Values from experiment

composition & method & hole mass [m_e] \\
\hline
PbS (Fm-3m, rock salt, L valley, longitudinal, 4.2 K) & experiment & 0.105 \\
PbSe (single valley, L-point maximum, transverse, 298 K) & experiment & 0.047 \\
SiC (6H, along c) & experiment & 1.85 \\
InP (heavy holes, 4.2 K) & experiment & 0.45 \\
Ge (density-of-states, light and heavy holes combined) & experiment & 0.37 \\
CuInS2 & experiment & 1.3 \\
CrSi2 (density-of-states) & experiment & 3.2 \\
GaSb (F-43m, zincblende, heavy holes) & experiment & 0.28 \\
Mn15Si26 (corrected for MnSi precipitates, along [001], 600 K) & experiment & 15 \\
GaAs (single scalar value) & experiment & 0.5 \\
PbSe (longitudinal) & experiment & 0.068 \\
C (diamond, heavy holes, 300 K) & experiment & 1.1 \\
InSb (p-type, light holes, 150 K) & experiment & 0.0147 \\
PbTe (300 K) & experiment & 0.05 \\
Sb2Te2.99Se0.01 (8.5e+19 carriers per cm³, density-of-states, second non-equivalent valence band extremum (md2), p-type, 100 K) & experiment & 1.8 \\
GaAs (band-edge density-of-states, low-temperature limit, heavy holes, 0 K) & experiment & 0.51 \\
ZnO (overall value) & experiment & 0.59 \\
Ge (heavy holes) & experiment & 0.36 \\
Si (Fd-3m, diamond, average over warped band, heavy holes) & experiment & 0.5 \\
GaSb (split-off, 298 K) & experiment & 0.13 \\
Si (Fd-3m, diamond, conductivity effective mass, 300 K) & experiment & 0.38 \\
Pb0.83Sn0.17Te (Fm-3m, NaCl structure, L-point valley, band-edge mass, longitudinal) & experiment & 0.16 \\
GaAs (F-43m, zincblende, parallel to [111], light holes, 10 K) & experiment & 0.082 \\
CuBr (cubic (Td), heavy holes) & experiment & 1.4 \\
PbTe (Fm-3m, halite, band curvature mass, L valleys, longitudinal, 298 K) & experiment & 0.27 \\
GaAs (split-off, 298 K) & experiment & 0.16 \\
GaAs (F-43m, zincblende, light holes, 300 K) & experiment & 0.076 \\
InP (p-type, cyclotron mass, B along [111], light holes, 110 K) & experiment & 0.12 \\
In0.53Ga0.47As (F-43m, zinc blende, light holes) & experiment & 0.0503 \\
PbTe (overall value) & experiment & 0.2 \\
Ge (single scalar value) & experiment & 0.37 \\
GaN (P63mc, wurtzite, bare mass, isotropically averaged, heavy holes) & experiment & 0.54 \\